Laboratory data

Si | lab-measured | microindentation hardness 9 GPa
NiB (298 K) | lab-measured | microindentation hardness 15.2 GPa